Values from experiment

| compound | formation enthalpy [kJ/mol], measured |
|---|---|
| Li2O (Fm-3m, anti-CaF2 type) | -599.1 |
| PbSe (from cell data at 490-600 K, recalculated to 298.15 K, 298.15 K) | -100.3 |
| In2Te (orthorhombic, 298 K) | -79.9 |
| FeCO3 (R-3c, siderite, 298 K) | -740.57 |
| P (red V, relative to white phosphorus, 298.15 K) | -17.46 |
| Pr2O3SeO2 (298.15 K) | -2302.4 |
| NbO2 | -790 |
| TiH2 (I4/mmm, 298.15 K) | -144.3 |
| Fe8N (298 K) | -11.286 |
| KOH (monoclinic, 298.15 K) | -424.7 |
| (NH4)3H(SO4)2 (298 K) | -2207 |
| VC (298 K) | -101.78 |
| Ni(OH)2 (α, 298 K) | -529.7 |
| Al2TiO5 (298 K) | -2625.5 |
| VCl3 (298.15 K) | -581.1 |
| LuSn3 | -156.5 |